Measured properties

composition	density (lab-measured) [g/cm³]
Te (crystalline, given as specific gravity, 291 K)	6.24
Ag (native silver)	10
Bi3GaSb2O11 (cubic, calculated from X-ray cell)	8.67
Sb2O3 (amorphous)	5.11
KCaVO4(H2O)6	1.85
InS	5.18
AlSb (specific gravity 16/4 C, 289 K)	4.2176
FeTiO3	4.8
Si3Al3O3N5 (ceramic, sialon, indicative value, varies with processing and porosity)	3.2
UO3 (γ, monoclinic)	8.01
BaSnO3 (calculated from lattice parameter)	7.23
UO2 (uraninite)	10.7
CoI2 (P-3m1, α)	5.68
MgO (Fm-3m, halite structure, calculated from X-ray cell)	3.581
NaInSnS4 (hexagonal, calculated from X-ray cell)	3.102
BeB12 (δ, hexagonal)	2.42